In the laboratory, NaCl (high-angle boundary, temperature approximate, 873 K) shows a grain-boundary energy of 0.266 J/m².